Reported measurements

Experiments find that C60 (sc, orientational glass, 90% hexagon-oriented molecules, 70 K) has a pressure derivative of the bulk modulus of 10. Experiments find that SiC (moissanite) has a pressure derivative of the bulk modulus of 4.1. Experiment gives Al (Fm-3m, fcc, isothermal, 77 K) a pressure derivative of the bulk modulus of 4.74. Experiment gives RbF a pressure derivative of the bulk modulus of 5.69. Experiments find that Ag (isothermal) has a pressure derivative of the bulk modulus of 6.21. Experiments find that ZnO (P63mc, wurtzite) has a pressure derivative of the bulk modulus of 3.6. Experiments find that Kr (solid, 4 K) has a pressure derivative of the bulk modulus of 7.2. Experiments find that Ir has a pressure derivative of the bulk modulus of 4.83.